Experimental results

Task: give the experimental result for InN (wurtzite, long-wavelength limit).
Answer: refractive index 2.88

Q: What refractive index has been measured for CaCO3(H2O)6 (at 589 nm, ikaite, middle principal value)?
A: 1.538.

Task: give the experimental result for BaF2 (film, visible).
Answer: refractive index 1.4

Q: What refractive index has been measured for Bi4Ge3O12 (I-43d, eulytite type)?
A: 2.07.

Q: What refractive index has been measured for CaMgAl(PO4)2(OH)(H2O)4 (Pbca, at 589 nm, overite, middle principal value)?
A: 1.574.

Q: What refractive index has been measured for Ge10As20Te70 (amorphous, infrared glass)?
A: 3.55.

Task: give the experimental result for Fe3(PO4)2(H2O)8 (C2/m, at 589 nm, vivianite, middle principal value).
Answer: refractive index 1.6042

Q: What refractive index has been measured for MgFe(SO4)2(OH)(H2O)7 (P21/c, at 589 nm, botryogen, least principal value)?
A: 1.523.

Q: What refractive index has been measured for LiNbO3 (at 3390 nm, in the basal plane)?
A: 2.136.

Q: What refractive index has been measured for Al2SiO4F2 (at 589 nm, topaz, middle principal value)?
A: 1.6308.

Task: give the experimental result for Te (below the absorption edge, in the basal plane).
Answer: refractive index 4.8

Q: What refractive index has been measured for TiO2 (Pbca, at 589 nm, brookite, greatest principal value)?
A: 2.705.

Task: give the experimental result for Na2Ca(CO3)2 (at 589 nm, nyerereite, least principal value).
Answer: refractive index 1.511

Task: give the experimental result for LiF (at 700 nm).
Answer: refractive index 1.3902

Q: What refractive index has been measured for AlAs (extrapolated to infinite wavelength)?
A: 2.856.

Q: What refractive index has been measured for PbAl2(CO3)2(OH)4(H2O) (at 589 nm, dundasite, middle principal value)?
A: 1.716.

Task: give the experimental result for ZnO (at 589 nm).
Answer: refractive index 2.029

Q: What refractive index has been measured for AlN (approximate, nearly constant over 400-600 nm)?
A: 2.2.

Task: give the experimental result for LiAlSi2O6 (at 589 nm, spodumene, middle principal value).
Answer: refractive index 1.67

Task: give the experimental result for K2Ca(CO3)2 (at 589 nm, fairchieldite, hexagonal).
Answer: refractive index 1.532

Task: give the experimental result for ZnS (film).
Answer: refractive index 2.34

Task: give the experimental result for LaF3 (film, at 193 nm, hexagonal).
Answer: refractive index 1.7

Task: give the experimental result for AgNO3 (at 589 nm).
Answer: refractive index 1.729

Q: What refractive index has been measured for FeO(OH) (at 589 nm, lepidocrocite, least principal value)?
A: 1.938.